Experiments find that Fe1.45Ti0.55O3 (ceramic, n-type) has a band gap of 2.3 eV.
Experiment gives Na2Ga2SnS6 (α, orthorhombic) a band gap of 2.29 eV.
Experiments find that PbSe (77 K) has a band gap of 0.19 eV.
Experiment gives Si (approximate, linear extrapolation of pn junction voltage to 0 K, 0 K) a band gap of 1.2 eV.
Experiments find that GaN (film, two-dimensional, 0.8 nm thick, quantum confined) has a band gap of 4.9 eV.
Experiment gives Te (chain structure) a band gap of 0.34 eV.
Experiment gives K3Ga3Ge7Se20 (monoclinic) a band gap of 2.23 eV.
Experiments find that CdTe (F-43m, zinc blende) has a band gap of 1.5 eV.
Experiment gives InP (F-43m, zincblende, direct, 300 K) a band gap of 1.34 eV.
Experiment gives CdGa2S4 (defect chalcopyrite, photoelectric) a band gap of 3.44 eV.
Experiments find that PbGa4S7 has a band gap of 3.08 eV.
Experiments find that Zn3As2 (tetragonal, 0 K) has a band gap of 1.0 eV.
Experiments find that InSe (n-type, long-wavelength photoresponse cut-off, photocurrent spectrum cut-off) has a band gap of 1.27 eV.
Experiments find that Pb0.9965Eu0.0035Se (film, liquid-helium temperature, from magneto-optical band parameters) has a band gap of 0.18 eV.
Experiment gives CdO (Fm-3m, rock-salt, indirect, approximate) a band gap of 1.0 eV.
Experiment gives MoSe2 (indirect, bulk or multilayer) a band gap of 1.1 eV.